composition	thermal conductivity (experimental) [W/(m K)]
Al2O3 (ceramic, 99.9% alumina, 3.96 g/cm3, 1073 K)	6.28
NaCl (83 K)	26.6
Sn (473 K)	57
CrN (fcc, 293 K)	11.7
SiO2 (amorphous, 298 K)	1.5
AgSbTe2 (polycrystal, lattice part, minimum, arc-melted nanostructured ingot, 623 K)	0.32
Cu6Sn5 (NiAs type)	34.1
KCl (at 0 or 20 C)	7.11